Measured properties

VS4 (C2/c, VS4 type, monoclinic I2/c, S(1)-S(2) pair, for S-S) by measurement -> bond length 2 Å
K2SeO4 (Pnma, Se-O(3), corrected for thermal motion, for Se-O) by measurement -> bond length 1.6 Å
SnS (distorted rock salt, approximate, three short bonds, for Sn-S) by measurement -> bond length 2.6 Å
TiO2 (Pbca, brookite, Ti-O(IIb) bond, for Ti-O, 553 K) by measurement -> bond length 1.9 Å
SnF4 (four longer in-plane bridging Sn-F bonds, for Sn-F) by measurement -> bond length 2 Å
Mg28Ge10O48 (Pbam, Mg(3)-O(3), for Mg-O) by measurement -> bond length 2.1 Å
HIO3 (α, shortest of three intraionic distances, for I-O) by measurement -> bond length 1.8 Å
(NSF)4 (P-421c, shorter of two N-S bonds, for N-S) by measurement -> bond length 1.5 Å